Experimental results

[lab-measured] K4Mn(CN)6 (2p3/2, for Mn): core-level binding energy = 641.4 eV
[lab-measured] K3PdF6 (powder, 1s, higher of two peaks, for F): core-level binding energy = 688.6 eV
[lab-measured] Li2Si2O5 (amorphous, Li 1s, pristine glass, for Li): core-level binding energy = 54.7 eV
[lab-measured] CuInS2 (2p3/2, for Cu): core-level binding energy = 932.2 eV
[lab-measured] GeO2 (amorphous, O 1s, for O): core-level binding energy = 531.8 eV
[lab-measured] Mg (2p3/2, for Mg): core-level binding energy = 49 eV
[lab-measured] Mn3O4 (2p3/2, for Mn): core-level binding energy = 641.4 eV
[lab-measured] TiO (film, Ti 2p3/2, minor component of passive oxide layer on Ti6Al4V film, for Ti): core-level binding energy = 454.8 eV
[lab-measured] ZrO2 (film, 3d5/2, surface oxide on Zr-C coating with 79 at.% C, for Zr, 298 K): core-level binding energy = 182.6 eV
[lab-measured] Ta2O5 (4d5/2, for Ta): core-level binding energy = 230.8 eV
[lab-measured] NaFeO2 (Fe 2p3/2, for Fe): core-level binding energy = 711.8 eV
[lab-measured] Nb2O5 (3d5/2, for Nb): core-level binding energy = 207.6 eV
[lab-measured] Na2HPO4 (2p, for P): core-level binding energy = 133.1 eV
[lab-measured] NaCl (3s, for Cl): core-level binding energy = 16.8 eV
[lab-measured] CuS (2p, for S): core-level binding energy = 162.2 eV
[lab-measured] Nd (3d5/2, for Nd): core-level binding energy = 980.4 eV
[lab-measured] TiC (film, C 1s, for C): core-level binding energy = 281.3 eV
[lab-measured] Y2(SO4)3 (3d5/2, for Y): core-level binding energy = 160.3 eV
[lab-measured] Pd (4s, for Pd): core-level binding energy = 86 eV
[lab-measured] AlF1.9(OH)1.1(H2O) (powder, 2p, charge reference C 1s 285 eV, for Al): core-level binding energy = 76 eV
[lab-measured] Ca2GaTaO6 (powder, 3d, higher of two peaks, 0.03 Sm3+ doped, C 1s at 284.6 eV, for Ga): core-level binding energy = 20.54 eV
[lab-measured] Cu2O (film, 2p3/2, as-deposited electrodeposited layer, for Cu): core-level binding energy = 932.3 eV
[lab-measured] CuO (powder, Cu 2p, for Cu): core-level binding energy = 933.7 eV
[lab-measured] As20Sb20S60 (amorphous, film, 4d, as-prepared, C 1s at 284.6 eV, for Sb): core-level binding energy = 33.91 eV
[lab-measured] BeF2 (F 1s, for F): core-level binding energy = 686.1 eV
[lab-measured] Bi4Ti3O12 (ceramic, 4f7/2, C 1s reference 284.6 eV, for Bi): core-level binding energy = 158.4 eV
[lab-measured] SrO2 (O 1s, for O): core-level binding energy = 531 eV
[lab-measured] Os (4f7/2, for Os): core-level binding energy = 50.7 eV
[lab-measured] Ta (5s1/2, for Ta): core-level binding energy = 68 eV
[lab-measured] RuO3 (3d5/2, for Ru): core-level binding energy = 282.5 eV
[lab-measured] Th (5p3/2, for Th): core-level binding energy = 182 eV
[lab-measured] ZrO2 (film, 1s, surface oxide on Zr-C coating with 63 at.% C, for O, 298 K): core-level binding energy = 531 eV